- La0.67Ba0.33Mn0.98Ti0.02O3: Curie temperature (measured) 314 K
- Ti8Fe3Ru18B8: Curie temperature (measured) 225 K
- GdFe9.5V2.5 (I4/mmm, ThMn12 type): Curie temperature (measured) 545 K
- Nd0.5Sr0.5MnO3 (paramagnetic insulator to ferromagnetic metal, on cooling): Curie temperature (measured) 250 K
- GdCo2: Curie temperature (measured) 408 K
- CuCr2Se4 (spinel): Curie temperature (measured) 440 K
- ErAl2: Curie temperature (measured) 11.7 K
- MnBi (P63/mmc, NiAs type, low-temperature phase): Curie temperature (measured) 639 K